{"formula": "YSb (Fm-3m, NaCl type)", "source": "measured", "formation enthalpy [kcal/mol]": -53}
{"formula": "ZrCl2 (298.15 K)", "source": "measured", "formation enthalpy [kcal/mol]": -120}
{"formula": "LaS2 (298 K)", "source": "measured", "formation enthalpy [kcal/mol]": -148}
{"formula": "CdBr2 (CdCl2 type, 298 K)", "source": "measured", "formation enthalpy [kcal/mol]": -75}
{"formula": "UO3 (ε, 298 K)", "source": "measured", "formation enthalpy [kcal/mol]": -292}
{"formula": "LaN (298 K)", "source": "measured", "formation enthalpy [kcal/mol]": -72}
{"formula": "MnS2 (298 K)", "source": "measured", "formation enthalpy [kcal/mol]": -54}
{"formula": "AgIO3", "source": "measured", "formation enthalpy [kcal/mol]": -42}
{"formula": "FeCl2 (R-3m, CdCl2 type, 298 K)", "source": "measured", "formation enthalpy [kcal/mol]": -82}
{"formula": "ErH2 (from dissociation pressures)", "source": "measured", "formation enthalpy [kcal/mol]": -54}
{"formula": "Mg2C3 (298 K)", "source": "measured", "formation enthalpy [kcal/mol]": 18}